composition, source, magnetic order
Sr2CrWO6 (B-site ordered perovskite), experimental, ferrimagnetic
FeCr2S4 (cubic), experimental, ferrimagnetic
"Fe0.45Mn0.50Al0.05 (Fm-3m, powder, fcc, disordered alloy)", experimental, antiferromagnetic
"NdPt4Ge12 (Im-3, filled skutterudite)", experimental, antiferromagnetic
"CoCO3 (slightly canted, antiferromagnetism vector in basal plane)", experimental, antiferromagnetic
FeOCl (bulk), experimental, antiferromagnetic
"Rh0.6Ni1.4MnSn (Fm-3m, L2_1 Heusler)", experimental, ferromagnetic
Cr3Se4 (monoclinic), experimental, antiferromagnetic
Y3Fe5O12 (cubic), experimental, ferrimagnetic
"Nd0.7Sr0.3MnO3 (low temperature, conducting)", experimental, ferromagnetic
"CrAlGe (Fddd, TiSi2 type, weak itinerant electron ferromagnet)", experimental, ferromagnetic
"SmOs2Zn20 (Fd-3m, powder, CeCr2Al20 type)", experimental, ferromagnetic
LaBaCo2O6 (ordered perovskite), experimental, ferromagnetic
MnO2 (tetragonal), experimental, antiferromagnetic
"FeRh0.96Pd0.04 (Pm-3m, film, CsCl type, low-temperature phase, becomes ferromagnetic near 300 K on heating)", experimental, antiferromagnetic
"LaFe10.4Si2.6 (Fm-3c, NaZn13 type)", experimental, ferromagnetic
"NdMo6S8 (Chevrel phase, rhombohedral)", experimental, antiferromagnetic
EuSe, experimental, antiferromagnetic
Fe0.26NbSe2, experimental, antiferromagnetic
Pd0.9384Ni0.0616, experimental, ferromagnetic
CuMnSb, experimental, antiferromagnetic
NiO (rhombohedrally distorted NaCl type), experimental, antiferromagnetic
"VBr2 (P-3m1, CdI2 type)", experimental, antiferromagnetic
"Eu0.5Ca0.5Fe2As2 (I4/mmm, ThCr2Si2 type, Eu2+ moments, for Eu)", experimental, antiferromagnetic